compound	core-level binding energy (measured) [eV]
Pd (film, 3d5/2, bulk component, Cu/Pd bilayer, mean of anneals at 340-940 K, for Pd)	335.63
SiO2 (2p, C 1s = 284.4 eV reference, for Si)	103.35
Te (film, Te 3d, higher-energy peak of doublet, unannealed Te/Sb2Te3 film, for Te)	583.4
TiO1.89N0.11 (film, N 1s, main peak, substitutional N, mixed anatase and rutile film, for N)	398.9